Experimental results

YbB2 (P6/mmm, AlB2 type) | experimental | unit cell a = 3.25 Å, c = 3.732 Å
Li10GeP2S12 (tetragonal) | experimental | unit cell c = 12.66 Å
Al5Cu2Mg8Si6 | experimental | unit cell a = 10.3 Å, c = 4.04 Å
TbOOH (P-421m, tetragonal) | experimental | unit cell a = 5.623 Å, c = 5.498 Å
(NH4)2SO4 (orthorhombic, 298 K) | experimental | unit cell a = 7.729 Å, b = 10.56 Å, c = 5.951 Å
PbZrO3 (orthorhombic perovskite) | experimental | unit cell a = 5.886 Å, b = 11.749 Å, c = 8.248 Å
TiC0.64 (Fm-3m, B1 (rock-salt type), disordered vacancies) | experimental | unit cell a = 4.332 Å
CrB (I41/amd, MoB type (low-temperature modification)) | experimental | unit cell a = 2.94 Å, c = 15.72 Å
CaO (fcc, 298 K) | experimental | unit cell a = 4.811 Å
AgPbSb3S6 (andorite VI (senandorite), orthorhombic) | experimental | unit cell a = 13.005 Å
Fe5Sb4O12S (P42/mbc, apuanite) | experimental | unit cell a = 8.367 Å, c = 17.959 Å
Y2O2Bi (I4/mmm, polycrystal, ThCr2Si2 type, nominal O content x = 1.1, reductive) | experimental | unit cell a = 3.873 Å, c = 13.236 Å
MgO (Fm-3m, powder, NaCl type, coarse powder, 299 K) | experimental | unit cell a = 4.212 Å
Zn0.4Cd1.6SnO4 (Fd-3m, spinel) | experimental | unit cell a = 9.05 Å
Ni10P3Sn (T1, Ni10P3Sn type, annealed at 850 C, multiphase sample) | experimental | unit cell a = 7.683 Å
Al0.2Ga0.8N (film, wurtzite, strained 1.6 um epitaxial film on silicon, Al content from EDX) | experimental | unit cell a = 3.175 Å, c = 5.148 Å
Ag2Al (ζ, hP2) | experimental | unit cell a = 2.89 Å
Cu12Sb4S13 (I-43m, tetrahedrite) | experimental | unit cell a = 10.34 Å
Cs3Gd2Br9 (R-3c, powder, Cs3Tl2Cl9 type) | experimental | unit cell a = 13.721 Å, c = 19.39 Å
KNa3(AlSiO4)4 (P63, nepheline) | experimental | unit cell a = 10 Å, c = 8.41 Å
NbMoN (P4/nmm) | experimental | unit cell a = 3.095 Å, c = 7.799 Å
TiO2 (brookite) | experimental | unit cell a = 5.436 Å, b = 9.166 Å, c = 5.135 Å
N2O5 (P63/mmc, 213 K) | experimental | unit cell a = 5.41 Å, c = 6.57 Å
Pu (Im-3m, ε, bcc) | experimental | unit cell a = 3.638 Å